Laboratory data

As measured, Mo(PO3)3 (C form) is found to have a unit cell of a = 10.76 Å, b = 19.48 Å, c = 9.55 Å.

Hg2Ba2YCu2O7.55 was studied experimentally, and its unit cell equals a = 3.861 Å, c = 28.915 Å.

Pd4Se (P-421c) was studied experimentally, and its unit cell equals c = 5.643 Å.

As measured, KAl2(AlSi3)O10(OH)2 (muscovite 2M1) is found to have a unit cell of a = 5.192 Å, b = 9.015 Å, c = 20.046 Å.

As measured, NH4HCO3 (teschemacherite) is found to have a unit cell of a = 7.225 Å, b = 10.709 Å, c = 8.746 Å.

As measured, Y0.915Ni4.123B (P6/mmm, superstructure cell, a = 3a0, 298 K) is found to have a unit cell of a = 14.909 Å.

As measured, AgBiTe2 (high-temperature, 298 K) is found to have a unit cell of a = 6.155 Å.

As measured, Ag2MnSnS4 (agmantinite, orthorhombic) is found to have a unit cell of a = 6.632 Å, b = 6.922 Å, c = 8.156 Å.

Fe3W3C (Fd-3m) was studied experimentally, and its unit cell equals a = 11.087 Å.

Tm2Ti2O7 (Fd-3m) was studied experimentally, and its unit cell equals a = 10.053 Å.

As measured, SrBi2Ta1.9W0.1O9 (ceramic, sintered at 1100 C) is found to have a unit cell of a = 5.51 Å, b = 5.496 Å, c = 25.025 Å.

As measured, Ca5Si6O16(OH)2 (clinotobermorite 9A MDO2, triclinic C-centred cell) is found to have a unit cell of a = 11.156 Å, b = 7.303 Å, c = 9.566 Å.